Laboratory data

## CeSb (Fm-3m, NaCl type, first-order transition from paramagnetic to AFP5 phase)
Experimental results
Néel temperature: 16 K

## DyNiSi2 (Cmcm, CeNiSi2 type)
Experimental results
Néel temperature: 25 K